Values from experiment

- NaAl2(AlSi3O10)(OH)2 (paragonite, 2M1 mica, 298 K): unit cell (experimental) a = 5.13 Å, b = 8.89 Å, c = 19.32 Å
- CsAlSiO4 (ABW framework type zeolite, orthorhombic): unit cell (experimental) a = 9.414 Å, b = 5.435 Å, c = 8.875 Å
- VOBr: unit cell (experimental) a = 3.775 Å, b = 3.38 Å, c = 8.425 Å
- KCl (Fm-3m, NaCl type): unit cell (experimental) a = 6.288 Å
- NiWO4 (MgWO4 type): unit cell (experimental) b = 5.66 Å, c = 4.93 Å
- Y7I12Fe (R-3): unit cell (experimental) a = 15.351 Å, c = 10.661 Å
- FeSe (monolayer, epitaxially strained on Nb:BaTiO3/KTaO3 or SrTiO3/KTaO3): unit cell (experimental) a = 3.989 Å
- PdO (powder, tetragonal, secondary phase in LaFe0.475Co0.475Pd0.05O3 catalyst): unit cell (experimental) a = 3.041 Å, c = 5.335 Å
- PdCu (Pm-3m, CsCl type): unit cell (experimental) a = 3.004 Å
- NaAl3Si3O10(OH)2 (paragonite, synthetic): unit cell (experimental) b = 8.92 Å
- CrSe (NiAs type): unit cell (experimental) a = 3.71 Å, c = 6.03 Å
- Nb0.82Al0.18 (Pm-3n, polycrystal, A15, Al content approximate, inferred; early-stage A15 phase in reacted Nb/Al composite wire): unit cell (experimental) a = 5.2 Å
- Eu2CuS3 (orthorhombic): unit cell (experimental) a = 10.347 Å, b = 12.863 Å, c = 3.954 Å
- Pd2MnAl (B2, doubled B2 cell, 298 K): unit cell (experimental) a = 6.165 Å
- BiFeO3 (film, rhombohedral perovskite, annealed at 550 C; short hexagonal cell, half the usual c): unit cell (experimental) c = 6.97 Å
- Rb2Ta(O2)Cl5 (Fm-3m, K2PtCl6 type): unit cell (experimental) a = 9.98 Å